Q: What activation energy of diffusion has been measured for Mg (polycrystal, for Ni, 673 to 873 K)?
A: 95.9 kJ/mol.

Q: What activation energy of diffusion has been measured for Ca5(PO4)3F (apatite, 4He, natural Durango apatite, for He)?
A: 138 kJ/mol.